Values from experiment

- PbTiO3 (298 K): linear thermal expansion coefficient (experimental) -3.5 10⁻⁶/K